Experimental results

AlF3 (powder, α, Al 2p, referenced to Au 4f7/2 at 84 eV, for Al) | measured | core-level binding energy 77.4 eV
TiC (2p3/2, C 1s reference 284.8 eV, for Ti) | measured | core-level binding energy 454.6 eV
CaCO3 (2s, for O) | measured | core-level binding energy 23 eV
Mg3Si2O5(OH)4 (chrysotile, 1s, C 1s at 284.80 eV, for O, 298 K) | measured | core-level binding energy 531.49 eV
In (3p3/2, for In) | measured | core-level binding energy 665.3 eV
Al (Al 2p, for Al) | measured | core-level binding energy 72.8 eV
Tc (3d3/2, for Tc) | measured | core-level binding energy 257.6 eV
Hf0.59Sn0.27Ti0.34O2 (film, 4f5/2, PEALD film with C and Cl impurity, for Hf) | measured | core-level binding energy 19.51 eV
Ag (3d5/2, spectrometer calibration reference, for Ag) | measured | core-level binding energy 368.3 eV
ZnO (P63mc, film, wurtzite, O 1s, lattice oxygen component, C 1s reference at 284.6 eV, for O) | measured | core-level binding energy 530 eV
TiP (P63/mmc, TiAs type, 2p3/2, for P) | measured | core-level binding energy 128.4 eV
ZnO (film, N 1s, N-doped and Ga-N co-doped sol-gel films, for N) | measured | core-level binding energy 397 eV